Laboratory data

As measured, AgInS2 (I-42d, chalcopyrite) is found to have a melting point of 874 °C.
As measured, Li2K10Si7O20 is found to have a melting point of 880 °C.
As measured, KSCN is found to have a melting point of 177 °C.
As measured, ZnSe (F-43m, zinc blende) is found to have a melting point of 1515 °C.
As measured, Cr5Ge3 (incongruent (peritectic), approximate) is found to have a melting point of 1250 °C.
As measured, P2S5 is found to have a melting point of 286 °C.
As measured, Dy2O3 is found to have a melting point of 2352 °C.
As measured, YbI2 (hexagonal) is found to have a melting point of 772 °C.
As measured, F2 (solid) is found to have a melting point of -219.6 °C.
Bi (R-3m, A7) was studied experimentally, and its melting point equals 271 °C.
Tb2PbTe4 (congruent) was studied experimentally, and its melting point equals 1125 °C.
As measured, SbCl5(SCl4) is found to have a melting point of 125 °C.